Values from experiment

[measured] Si (at 20000 nm, polished surface, 298 K): reflectance = 28 %
[measured] Cu (at 650 nm, native copper): reflectance = 94.6 %
[measured] Au (film, at 404.6 nm, 95 nm thick, on quartz, 293 K): reflectance = 30.2 %
[measured] TiO2 (P42/mnm, at 546 nm, rutile): reflectance = 20.3 %